Experimental results

Cu4V2.15O9.38 was studied experimentally, and its unit cell equals a = 15.02 Å, b = 8.56 Å, c = 6.05 Å.
As measured, YBO3 (P63/m, vaterite-type, averaged hexagonal sub-cell) is found to have a unit cell of a = 3.78 Å, c = 8.81 Å.
As measured, Cr3C2 (orthorhombic) is found to have a unit cell of b = 5.53 Å.
As measured, K2(NpO2)2(SeO4)3(H2O)5.5 is found to have a unit cell of a = 11.92 Å, b = 13.38 Å, c = 13.63 Å.
W (powder) was studied experimentally, and its unit cell equals a = 3.16 Å.
AgGaGeS4 (orthorhombic) was studied experimentally, and its unit cell equals a = 12.03 Å.
MgO (Fm-3m, powder, periclase, from sulfate calcined at 1200-1500 C, 30 nm crystallites) was studied experimentally, and its unit cell equals a = 4.21 Å.
YbSi (CrB type) was studied experimentally, and its unit cell equals a = 4.18 Å, b = 10.31 Å, c = 3.77 Å.
As measured, Fe2.25Si0.75O4 (Fd-3m, spinel) is found to have a unit cell of a = 8.29 Å.
As measured, Na0.33Al1.67Mg0.33Si4O10(OH)2(H2O)4 (montmorillonite) is found to have a unit cell of a = 5.17 Å, b = 8.94 Å.
Pu (γ, high-temperature phase) was studied experimentally, and its unit cell equals a = 3.16 Å, b = 5.77 Å, c = 10.16 Å.
As measured, TbB6 (Pm-3m, CaB6 type) is found to have a unit cell of a = 4.1 Å.
As measured, Na2Mn5FeAl(PO4)6 (bobfergusonite, monoclinic) is found to have a unit cell of c = 11 Å.
As measured, PrBa2Cu3O7 (average of several reports) is found to have a unit cell of a = 3.89 Å, b = 3.91 Å, c = 11.71 Å.
Na2Hg3S4(H2O)2 (orthorhombic) was studied experimentally, and its unit cell equals a = 6.58 Å, b = 10.92 Å, c = 14.38 Å.
As measured, Al0.32Ga0.68As is found to have a unit cell of a = 5.66 Å.